Reported measurements

KF (at 589 nm, cubic, 298 K) by measurement -> refractive index 1.4
H2O (at 589 nm, hexagonal ice, in the basal plane, 269.55 K) by measurement -> refractive index 1.3
FeSO4(H2O)7 (at 671 nm, least principal value) by measurement -> refractive index 1.5
Ca5(PO4)3F (at 502 nm, fluorapatite, natural crystal, along c) by measurement -> refractive index 1.6
KAlSi2O6 (at 589 nm, leucite, low-temperature tetragonal β, mean index) by measurement -> refractive index 1.5
TlFe(SO4)2(H2O)12 (at 589 nm, alum, 288 to 290 K) by measurement -> refractive index 1.5
SiO2 (at 104384 nm, quartz, along c) by measurement -> refractive index 2.2
Si (at 8000 nm, 298 K) by measurement -> refractive index 3.4
SrCO3 (at 589 nm, strontianite, least principal value) by measurement -> refractive index 1.5
SiO2 (amorphous, film, thermal oxide grown at 1000 C on Si(111)) by measurement -> refractive index 1.5
Al2O3 (at 64020 nm, sapphire, along c) by measurement -> refractive index 3.6
CaMgSiO4 (Pnma, at 589 nm, monticellite, synthetic, middle principal value) by measurement -> refractive index 1.6
AgI (at 589 nm, iodyrite, greatest principal value) by measurement -> refractive index 2.2
Ag3AsS3 (proustite, in the basal plane) by measurement -> refractive index 2.8
Na2SiO3 (at 589 nm, monoclinic, least principal value) by measurement -> refractive index 1.5
TiO2 (Pbca, brookite) by measurement -> refractive index 2.6
PbCl2 (at 589 nm, cotunnite, anisotropic crystal) by measurement -> refractive index 2.2
GaSb (at the photon energy of the band gap, 298 K) by measurement -> refractive index 3.8
Hg2Br2 (along c) by measurement -> refractive index 3
Ca3Si2O7 (P21/c, at 589 nm, rankinite, greatest principal value) by measurement -> refractive index 1.6
Ba(ClO3)2(H2O) (C2/c, at 589 nm, monoclinic, least principal value) by measurement -> refractive index 1.6
MoO3 (Pnma, film, at 500 nm, α, orthorhombic, polycrystalline, annealed in oxygen at 673 K) by measurement -> refractive index 2.1
Na2Fe5(Si8O22)(OH)2 (at 589 nm, riebeckite, greatest principal value) by measurement -> refractive index 1.7
K2Si2O5 (at 589 nm, least principal value) by measurement -> refractive index 1.5